Laboratory data

According to lab measurements, Zn0.91Li0.09O has a spontaneous polarisation of 0.9 μC/cm².
In the laboratory, KSr2Nb5O15 (11 mol% K2O, 40 SrO, 49 Nb2O5, 295 K) shows a spontaneous polarisation of 29 μC/cm².
In the laboratory, SrBi2Ta2O9 (ceramic, orthorhombic, 298 K) shows a spontaneous polarisation of 5.8 μC/cm².
In the laboratory, Bi4Ti3O12 (approximate, component out of a-b plane, along c) shows a spontaneous polarisation of 4 μC/cm².
In the laboratory, HCl (solid) shows a spontaneous polarisation of 3.6 μC/cm².
In the laboratory, Cd2Nb2O7 (pyrochlore type, approximate, 88 K) shows a spontaneous polarisation of 6 μC/cm².
In the laboratory, Ba0.25Sr0.75Nb2O6 (tetragonal tungsten bronze, remanent polarisation, along c, 306 K) shows a spontaneous polarisation of 6 μC/cm².
According to lab measurements, KH2PO4 (96 K) has a spontaneous polarisation of 5.3 μC/cm².
According to lab measurements, Bi4Ti3O12 (monoclinic, along a) has a spontaneous polarisation of 50 μC/cm².
According to lab measurements, Ca2B6O11(H2O)5 (colemanite, 263 K) has a spontaneous polarisation of 0.29 μC/cm².
In the laboratory, KH2AsO4 (78 K) shows a spontaneous polarisation of 5 μC/cm².
According to lab measurements, KH2PO4 (96 K) has a spontaneous polarisation of 5.33 μC/cm².